Values from experiment

Measurements on Na0.71Ca0.29Al1.29Si2.71O8 (plagioclase, displacement along [1-10], along [110]) yield a transverse speed of sound of 3.8 km/s.